Li (monovacancy term of two-exponential fit, for Li) by measurement -> diffusion prefactor D0 0.038 cm²/s
Au (for Pt, 973 to 1273 K) by measurement -> diffusion prefactor D0 0.095 cm²/s
Al (polycrystal, for U, 798 to 898 K) by measurement -> diffusion prefactor D0 0.1 cm²/s
Fe (γ, for H) by measurement -> diffusion prefactor D0 0.0063 cm²/s
CdTe (for In) by measurement -> diffusion prefactor D0 0.41 cm²/s
Ti (polycrystal, β, lower-energy term of two, for Cr, 1223 to 1873 K) by measurement -> diffusion prefactor D0 0.005 cm²/s
Zr0.968Nb0.032 (for Zr, 1173 to 1473 K) by measurement -> diffusion prefactor D0 3e-05 cm²/s
V (Im-3m, bcc, lattice self-diffusion, for V) by measurement -> diffusion prefactor D0 0.014 cm²/s
Ti (beta, iodide Ti, for Cr, 1198 to 1473 K) by measurement -> diffusion prefactor D0 0.01 cm²/s
Fe (Fm-3m, γ, fcc, interstitial impurity, for C) by measurement -> diffusion prefactor D0 0.67 cm²/s
Nb (α, for H, 273 to 573 K) by measurement -> diffusion prefactor D0 0.0005 cm²/s
Fe (Im-3m, polycrystal, α, for Mo, 1023 to 1148 K) by measurement -> diffusion prefactor D0 7800 cm²/s
Fe (Im-3m, polycrystal, α, paramagnetic, for Au, 1055 to 1174 K) by measurement -> diffusion prefactor D0 31 cm²/s
Fe (γ, 0-0.7 at% Ti, for Ti, 1348 to 1498 K) by measurement -> diffusion prefactor D0 0.15 cm²/s
Cu2O (for O) by measurement -> diffusion prefactor D0 0.0065 cm²/s
U (Im-3m, γ, for Mn, 1053 to 1353 K) by measurement -> diffusion prefactor D0 0.00018 cm²/s
SiO2 (amorphous, with activation energy 0.8 eV, for Au) by measurement -> diffusion prefactor D0 8.2e-10 cm²/s
Zr (polycrystal, for Mn, 1173 to 1473 K) by measurement -> diffusion prefactor D0 0.00538 cm²/s
Au (for In, 973 to 1273 K) by measurement -> diffusion prefactor D0 0.07 cm²/s
Fe (Im-3m, polycrystal, α, paramagnetic, for Ni, 1054 to 1173 K) by measurement -> diffusion prefactor D0 9.9 cm²/s
Th0.98U0.02O2 (>95% dense, reactor irradiated, for I, 1290 to 1790 K) by measurement -> diffusion prefactor D0 1.02e-07 cm²/s
Si (mobile interstitial carbon only, not substitutional carbon, for C) by measurement -> diffusion prefactor D0 0.44 cm²/s
Al (polycrystal, extrapolated to zero solute concentration, for Si, 753 to 893 K) by measurement -> diffusion prefactor D0 2.48 cm²/s
Ti (polycrystal, β, second of two Arrhenius terms, for Fe, 1173 to 1873 K) by measurement -> diffusion prefactor D0 2.7 cm²/s